Laboratory data

By experiment, one obtains for Ba6Ga2SnSe11 (monoclinic) a monoclinic angle β of 103.29 °. By experiment, one obtains for Na2Sr2Al2(PO4)F9 (bøggildite, monoclinic) a monoclinic angle β of 107.53 °. By experiment, one obtains for DyRh3B2 (ErIr3B2 type) a monoclinic angle β of 90.9 °. Measurements on Gd6Cl5C3 yield a monoclinic angle β of 128.26 °. By experiment, one obtains for PrNH4P4O12 (monoclinic, PrNH4P4O12 type) a monoclinic angle β of 110.34 °. Measurements on TiNb2O7 yield a monoclinic angle β of 120.17 °. By experiment, one obtains for CaZrSi6O15(H2O)3 (armstrongite) a monoclinic angle β of 103.41 °. Measurements on Na2Ca3(CO3)4 (P1n1 setting, synthesized at 6 GPa) yield a monoclinic angle β of 89.923 °. By experiment, one obtains for Ba3NaSi2B7O16(OH)4 (garrelsite) a monoclinic angle β of 114.3 °. By experiment, one obtains for CuO (monoclinic) a monoclinic angle β of 99.54 °. Measurements on Ca2MgWO6 yield a monoclinic angle β of 90.09 °. By experiment, one obtains for Th2K(PO4)3 a monoclinic angle β of 101.57 °. Measurements on CaTi0.87Al0.09Fe0.02SiO5 (titanite, natural, undamaged, 298 K) yield a monoclinic angle β of 113.98 °. By experiment, one obtains for (NH4)4PMo11MnO39 (powder, monoclinic) a monoclinic angle β of 97.653 °. Measurements on NaK2BP2 (monoclinic) yield a monoclinic angle β of 120.94 °. Measurements on Mg5Si8O20(OH)2(H2O)8 (powder, palygorskite, monoclinic C2/m polytype) yield a monoclinic angle β of 105.27 °. By experiment, one obtains for Gd3Fe28.36Ti0.64 (Nd3(Fe,Ti)29 type) a monoclinic angle β of 97.037 °. By experiment, one obtains for SN (polymeric (SN)x) a monoclinic angle β of 110 °. By experiment, one obtains for CoSO4(H2O)4 (aplowite) a monoclinic angle β of 90.5 °. Measurements on CsTmP2O7 yield a monoclinic angle β of 104.18 °. By experiment, one obtains for Eu2(OH)4SO4 (powder) a monoclinic angle β of 98.784 °. By experiment, one obtains for CsGaHP3O10 (monoclinic, first of two monoclinic modifications) a monoclinic angle β of 108.79 °. By experiment, one obtains for UO3 (monoclinic) a monoclinic angle β of 89.63 °. Measurements on CsMnF4(H2O)2 (C2/c setting, 298 K) yield a monoclinic angle β of 121.77 °. Measurements on Pb2(CrO4)O (phoenicochroite) yield a monoclinic angle β of 115.22 °. By experiment, one obtains for Pr2Si2O7 (α) a monoclinic angle β of 112.59 °. By experiment, one obtains for Na3Mo2P2O11(OH)(H2O)2 a monoclinic angle β of 108.84 °. By experiment, one obtains for Pb2B2S5 (monoclinic) a monoclinic angle β of 115.8 °. By experiment, one obtains for Na2SnO3 (β) a monoclinic angle β of 99.6 °. Measurements on Ti(AlBr4)2 yield a monoclinic angle β of 92 °. By experiment, one obtains for KFe(SO4)2 (yavapaiite) a monoclinic angle β of 94.69 °. By experiment, one obtains for Pb14As3.20Sb2.80S23 (jordanite, monoclinic) a monoclinic angle β of 117.98 °.